LiF (atomisation enthalpy at 298 K, 298.15 K) | experimental | cohesive energy 854.33 kJ/mol
Cs (standard sublimation enthalpy, 298 K) | experimental | cohesive energy 76.5 kJ/mol
Os (standard enthalpy of atomisation from the element's standard state, not 0 K energy) | experimental | cohesive energy 790 kJ/mol
Mg (enthalpy of atomization at 25 °C, 298 K) | experimental | cohesive energy 146 kJ/mol
Mg (standard atomisation enthalpy at 298 K, 298.15 K) | experimental | cohesive energy 150.6 kJ/mol
Pa (enthalpy of atomisation at 298 K, not 0 K, 298 K) | experimental | cohesive energy 563 kJ/mol
Pd (enthalpy of atomisation, 298 K) | experimental | cohesive energy 381 kJ/mol
C (atomisation enthalpy from standard state) | experimental | cohesive energy 716.67 kJ/mol
W (atomisation enthalpy at 25 C, 298 K) | experimental | cohesive energy 849.4 kJ/mol
Ru (atomisation enthalpy) | experimental | cohesive energy 643 kJ/mol
S (enthalpy of atomization at room temperature, 298 K) | experimental | cohesive energy 279 kJ/mol
Mo (enthalpy of atomisation at 298.15 K, 298 K) | experimental | cohesive energy 659 kJ/mol
Fe (enthalpy of sublimation to gaseous atoms) | experimental | cohesive energy 416 kJ/mol
Tl (sublimation enthalpy) | experimental | cohesive energy 181 kJ/mol
Ar (Fm-3m, fcc, extrapolated to 0 K and zero pressure, 0 K) | experimental | cohesive energy 7.74 kJ/mol
Ce (heat of sublimation) | experimental | cohesive energy 417.2 kJ/mol
Mn (standard enthalpy of atomization) | experimental | cohesive energy 279 kJ/mol
Sb (standard enthalpy of atomization at 298 K, 298 K) | experimental | cohesive energy 264 kJ/mol
S (standard enthalpy of atomization, not 0 K, 298 K) | experimental | cohesive energy 276.98 kJ/mol
BN | experimental | cohesive energy 1299 kJ/mol
Ir (standard enthalpy of atomization at 298 K, 298 K) | experimental | cohesive energy 669 kJ/mol
Re (enthalpy of atomization) | experimental | cohesive energy 776 kJ/mol
Cr (atomisation enthalpy at 298 K, from standard state, 298 K) | experimental | cohesive energy 396.6 kJ/mol
Th (Fm-3m, fcc, standard enthalpy of atomisation, 298 K) | experimental | cohesive energy 598.3 kJ/mol